- Na0.5K0.5NbO3 (constant stress, perpendicular to poling, along a): static permittivity (measured) 600
- SrTiO3 (Mn-doped, about 0.01 wt%, 300 K): static permittivity (measured) 220
- Ga2O3 (β, perpendicular to (010), along b, 298 K): static permittivity (measured) 10.87
- Ba4Nd6.5333Bi2.8Ti18O54 (ceramic, at microwave frequency): static permittivity (measured) 103.3
- Si3N4 (ceramic, typical sintered body): static permittivity (measured) 9
- Ba0.94Ca0.06Ti0.93Hf0.07O3 (ceramic, rhombohedral-orthorhombic phase boundary, 298 K): static permittivity (measured) 2050
- CdS (along c): static permittivity (measured) 9.5
- CuCl2 (C2/m, at 3 MHz): static permittivity (measured) 10
- BaTiO3 (along a, 298 K): static permittivity (measured) 4000
- CsBr: static permittivity (measured) 6.7
- BaTiO3 (ceramic, poled at 600 V/cm from 123 C, mean value): static permittivity (measured) 1200
- Al2O3 (ceramic, 96% alumina, at 10 MHz): static permittivity (measured) 9.6
- ZnS (low frequency): static permittivity (measured) 9.6
- BeO (ceramic, dense-sintered): static permittivity (measured) 7.5
- Pb0.988(Ti0.48Zr0.52)0.976Nb0.024O3 (ceramic, poled, perpendicular to poling axis, constant stress): static permittivity (measured) 1730
- LiNbO3 (in-plane clamped (partially clamped) plate, in the basal plane): static permittivity (measured) 50